Measured properties

As measured, Zn (for Zn) is found to have an activation energy of diffusion of 91.7 kJ/mol.

Fe (α, for Fe, 1063 to 1173 K) was studied experimentally, and its activation energy of diffusion equals 239.4 kJ/mol.